Gd2Fe14B by measurement -> Curie temperature 652 K
GdRh3B2 by measurement -> Curie temperature 105 K
NpMn2 (polycrystal, Laves phase) by measurement -> Curie temperature 18 K
GdNi2 (polycrystal) by measurement -> Curie temperature 72.5 K
Cu2MnAl by measurement -> Curie temperature 610 K
Ni0.5Cu0.5 by measurement -> Curie temperature 110 K
FeRh (Pm-3m, CsCl type) by measurement -> Curie temperature 675 K
Co82Mo10Zr8 (amorphous) by measurement -> Curie temperature 849 K
YFeAl (P63/mmc, MgZn2 type) by measurement -> Curie temperature 38 K
EuSe by measurement -> Curie temperature 2.8 K
MnNb3S6 by measurement -> Curie temperature 40 K
NdFe4Sb12 by measurement -> Curie temperature 16.5 K
Gd3Co11B4 (P6/mmm) by measurement -> Curie temperature 454 K
Lu3Fe5O12 (Ia-3d, garnet) by measurement -> Curie temperature 539 K
EuFe4Sb12 (Im-3, filled skutterudite) by measurement -> Curie temperature 82 K
MnFe2O4 (film, spinel, nanocrystalline film) by measurement -> Curie temperature 581 K
NiFe2O3F (Fd-3m, spinel) by measurement -> Curie temperature 802 K
Pr0.9Ca0.1MnO3 by measurement -> Curie temperature 100 K
ErNi0.90Al1.10 by measurement -> Curie temperature 16 K
Y2Fe17N2.6 by measurement -> Curie temperature 694 K
CeS1.393 (I-43d, Th3P4 type) by measurement -> Curie temperature 6.6 K
Sn2Mn2O7 (monoclinic) by measurement -> Curie temperature 41 K
La(Fe0.88Si0.12)13H (approximate) by measurement -> Curie temperature 274 K
PrOs2 (Fd-3m, cubic, MgCu2 type) by measurement -> Curie temperature 35 K
La0.85Ba0.15Fe0.08Mn0.92O3 (perovskite, at 0.05 T) by measurement -> Curie temperature 192 K
GdFe6Al6 (I4/mmm, ThMn12 type) by measurement -> Curie temperature 345 K
Gd (α, phase within multiphase Gd-Ag-Fe alloys) by measurement -> Curie temperature 300 K
Cs0.75Cr1.125(Cr(CN)6)(H2O)5 by measurement -> Curie temperature 190 K
Tb3Fe5O12 (Ia-3d, garnet, ferrimagnetic Neel temperature) by measurement -> Curie temperature 568 K
Rh2MnGa (B2, approximate, canted ferromagnet) by measurement -> Curie temperature 80 K
Ni by measurement -> Curie temperature 635 K
Fe4(Fe(CN)6)3 (insoluble Prussian blue) by measurement -> Curie temperature 5.5 K